The energy gap is 0 eV for NbSiAs and 2.5 eV for As₂S₃.